Measured properties

| compound | piezoelectric coefficient d22 [pC/N], measured |
|---|---|
| LiNbO3 (R3c) | 21 |